Task: give the experimental result for Rb2Cr(SO4)2(H2O)6 (for Cr, 300 K).
Answer: effective paramagnetic moment 4.95 μB

Q: What effective paramagnetic moment has been measured for Ba2CuF6 (C2/m, from Curie-Weiss law, for Cu)?
A: 1.85 μB.

Q: What effective paramagnetic moment has been measured for U3As4 (for U)?
A: 2.94 μB.

Q: What effective paramagnetic moment has been measured for GdOs4P12 (Im-3, filled skutterudite, per formula unit, one rare-earth atom, for Gd)?
A: 8.54 μB.

Task: give the experimental result for (IrCl3)2(H2O)3 (from susceptibility, for Ir).
Answer: effective paramagnetic moment 0.5 μB

Q: What effective paramagnetic moment has been measured for Dy (for Dy, in the basal plane)?
A: 10.65 μB.

Q: What effective paramagnetic moment has been measured for Cs2CoCl4 (for Co, along principal magnetic axis 3, 296.8 K)?
A: 4.41 μB.

Q: What effective paramagnetic moment has been measured for PdF3 (per Pd2+ ion, formulated as Pd(II)Pd(IV)F6 with Pd4+ diamagnetic, for Pd)?
A: 2.88 μB.

Q: What effective paramagnetic moment has been measured for Cs2VF6 (average over temperature range, for V, 90 to 295 K)?
A: 2.03 μB.

Q: What effective paramagnetic moment has been measured for DyCoSi2 (Cmcm, CeNiSi2 type, for Dy)?
A: 10.7 μB.

Q: What effective paramagnetic moment has been measured for ErNi2Si2 (for Er)?
A: 9.58 μB.

Task: give the experimental result for CrCl3 (from Curie constant, for Cr).
Answer: effective paramagnetic moment 3.82 μB

Q: What effective paramagnetic moment has been measured for Na2NiAlF7 (powder, for Ni)?
A: 3.1 μB.

Q: What effective paramagnetic moment has been measured for CrAlGe (TiSi2 type, printed per formula unit, one Cr, for Cr)?
A: 1.89 μB.

Q: What effective paramagnetic moment has been measured for K3CoF6 (Curie-Weiss, for Co)?
A: 5.63 μB.

Task: give the experimental result for CrOCl (approximate, Curie-Weiss region, for Cr).
Answer: effective paramagnetic moment 3.9 μB

Task: give the experimental result for ErAl (Pbcm, for Er).
Answer: effective paramagnetic moment 9.7 μB

Task: give the experimental result for Rh(NH3)6Cl3 (low-spin d6, only temperature-independent paramagnetism, for Rh, 300 K).
Answer: effective paramagnetic moment 0.35 μB

Q: What effective paramagnetic moment has been measured for (NH4)2VOCl4 (for V, 298 K)?
A: 1.77 μB.

Task: give the experimental result for (Nd0.9Sm0.1)0.45Sr0.55MnO3 (average per rare-earth ion (Nd and Sm), low-temperature small-moment state, Mn canting contribution subtracted, for Nd).
Answer: effective paramagnetic moment 2.8 μB

Q: What effective paramagnetic moment has been measured for Tl2CuF4 (from Curie-Weiss law, for Cu)?
A: 2 μB.

Task: give the experimental result for VOSO4(H2O)5 (powder, from room-temperature susceptibility, for V, 299 K).
Answer: effective paramagnetic moment 1.73 μB

Q: What effective paramagnetic moment has been measured for LiNiO2 (slightly Ni-rich Li1-zNi1+zO2, z about 0.027; fit 50 K to room temperature, for Ni)?
A: 1.81 μB.

Task: give the experimental result for CeAl3 (approximate, fit above 35 K, for Ce).
Answer: effective paramagnetic moment 2.6 μB

Q: What effective paramagnetic moment has been measured for Co0.503Zn0.497Al2O4 (Fd-3m, spinel, for Co)?
A: 3.83 μB.

Task: give the experimental result for VBr3 (for V, 293 K).
Answer: effective paramagnetic moment 2.67 μB

Q: What effective paramagnetic moment has been measured for Mn(NH3)6Cl2 (for Mn, 300 K)?
A: 5.92 μB.

Task: give the experimental result for Gd2Br2C2 (for Gd).
Answer: effective paramagnetic moment 7.9 μB

Task: give the experimental result for DyGa2 (P6/mmm, AlB2 type, for Dy).
Answer: effective paramagnetic moment 10.7 μB

Task: give the experimental result for PrBa2Cu3O7 (oxygen content 7-delta, for Pr).
Answer: effective paramagnetic moment 2.7 μB

Q: What effective paramagnetic moment has been measured for ErSb (Fm-3m, rock salt, for Er)?
A: 9.8 μB.

Task: give the experimental result for RbMnF4 (from Curie-Weiss law, for Mn).
Answer: effective paramagnetic moment 4.98 μB